Experiments find that Al6Si2O13 (mullite, whisker) has a Young's modulus of 220 GPa.

Experiments find that MgO (polycrystal, corrected to zero porosity, 273 K) has a Young's modulus of 306 GPa.

Experiment gives Al2O3 (commercial whisker, along its axis) a Young's modulus of 462 GPa.

Experiment gives Cd (473 K) a Young's modulus of 39 GPa.

Experiments find that Fe0.9915Co0.0085 (minor C, Si, Mn, 0.27% Ni impurities, 298 K) has a Young's modulus of 215 GPa.

Experiment gives Zr (298 K) a Young's modulus of 95 GPa.

Experiments find that Gd (P63/mmc, hcp) has a Young's modulus of 56 GPa.

Experiment gives ZnTe (F-43m, zincblende, isotropic polycrystal average) a Young's modulus of 64 GPa.

Experiment gives Si a Young's modulus of 150 GPa.

Experiment gives SiC (ceramic, 98% dense, mechanically alloyed and spark plasma sintered) a Young's modulus of 380 GPa.

Experiment gives Sb a Young's modulus of 77 GPa.

Experiments find that MoSi2 (I4/mmm, tetragonal, sample density 5.966 g/cm3, about 95% dense, 298 K) has a Young's modulus of 380 GPa.

Experiment gives SiO2 (amorphous, silica glass, 1273 K) a Young's modulus of 84 GPa.

Experiment gives SiO2 (amorphous, film, thermal oxide) a Young's modulus of 74 GPa.

Experiments find that SiO2 (quartz, impurity grains embedded in geopolymer matrix, 298 K) has a Young's modulus of 99 GPa.

Experiment gives Mg58.5Cu30.5Y11 (amorphous) a Young's modulus of 54 GPa.

Experiments find that Gd2O3 (porosity 3.47%, 1073 K) has a Young's modulus of 128 GPa.

Experiment gives Cu (polycrystal, commercially pure C1100, O60 temper, tensile, 293 K) a Young's modulus of 115 GPa.

Experiment gives BeO (ceramic, variable material, about 175 lb/ft3 density, 672 K) a Young's modulus of 269 GPa.

Experiments find that Au (along [100]) has a Young's modulus of 41 GPa.

Experiments find that Hf (in tension) has a Young's modulus of 138 GPa.

Experiments find that Au (polycrystal, wrought, 99.99 wt% pure) has a Young's modulus of 80 GPa.

Experiments find that VN (cubic, 298 K) has a Young's modulus of 380 GPa.

Experiments find that MoS2 (monolayer, suspended single layer, approximate, uncertainty 100 GPa, in the basal plane) has a Young's modulus of 270 GPa.